- Cr0.15Ni0.55Fe2.3O4 (Fd-3m, spinel, 10 K): saturation moment per atom (lab-measured) 0.394 μB
- Co: saturation moment per atom (lab-measured) 1.74 μB
- Mg1.1Fe1.8Ti0.1O4 (Fd-3m, polycrystal, spinel, quenched from 1200 C): saturation moment per atom (lab-measured) 0.3 μB
- Ni: saturation moment per atom (lab-measured) 0.6154 μB